| formula | standard entropy [J/(mol K)], experimental |
|---|---|
| Ag2SeO4 (powder, derived from Gibbs energy and enthalpy of formation, 298.15 K) | 227.7 |
| LiOH (298 K) | 42.8 |
| TiF3 (R-3c, 298.15 K) | 87.8 |
| HgS (cinnabar (red), 298.15 K) | 82.4 |
| CuO (298 K) | 42.7 |
| FeO (298 K) | 58.71 |
| NiCl2 (298 K) | 97.42 |
| ThN (298.15 K) | 56.1 |
| ZnI2 (CdI2 type) | 161 |
| NiSO4(H2O)7 | 379 |
| CaS (Fm-3m, oldhamite, 298 K) | 56.7 |
| Zn2SiO4 (R-3, willemite, 298.15 K) | 131.4 |
| BaTe (298 K) | 99.6 |
| FeO (298.15 K) | 60.6 |
| MgB4 (powder, 298.15 K) | 51.923 |
| CrSi (cubic, 298 K) | 43.7 |
| WO3 (triclinic) | 76 |
| Mn(VO3)2 (298 K) | 198.7 |
| LiBO2 | 51.67 |
| TiSi2 (298.15 K) | 61.1 |
| Al3Ni2 (δ, 298 K) | 136.5 |
| AlCl3(H2O)6 (trigonal, 298.15 K) | 318 |
| SmF3 (298 K) | 119.2 |
| SrS | 68.4 |